Laboratory data

Task: give the experimental result for Se.
Answer: melting point 219 °C

Task: give the experimental result for MnSO4(H2O)7 (mallardite).
Answer: melting point 24 °C

Q: What melting point has been measured for Rb2S2?
A: 450 °C.

Task: give the experimental result for ZrB2.
Answer: melting point 3265 °C